For Bi₂Rb, the energy gap is zero. The accepted value for the energy gap of KBi₃S₅ is around 1.26 eV.